What is the gap of ThNi5? It has none, as it is a metal. ThGa2 has a gap of 0 eV. It is a metal.